Reported measurements

compound, source, Curie temperature [K]
Nd5Fe2B6 (rhombohedral), experimental, 64
CoCr0.25Ga0.75 (quenched), experimental, 266
Fe20Pd62Si18 (amorphous), experimental, 192
"La0.7Nd0.3Fe11.2Si1.8 (Fm-3c, NaZn13 type)", experimental, 207
NdNi1.20Al0.80, experimental, 17
Co56B24C20 (amorphous), experimental, 193
"Fe (Im-3m, α, bcc)", experimental, 1033
Ga0.95Mn0.05As (p-type), experimental, 110
"BaIr0.52Zn0.52Fe10.96O19 (P63/mmc, M structure (magnetoplumbite))", experimental, 560
GdPd, experimental, 39.5
Fe0.75Pt0.25 (disordered), experimental, 350
"TbFe4As12 (Im-3, polycrystal, filled skutterudite, ferromagnetic-like transition)", experimental, 38
"CoS2 (Pa-3, pyrite)", experimental, 125
"La0.75Ca0.25MnO3 (film, oxygen-18 exchanged sample)", experimental, 216.5
Mn0.49Cr0.51Sb, experimental, 390
"Ho (ferromagnetic to helical transition, approximate)", experimental, 19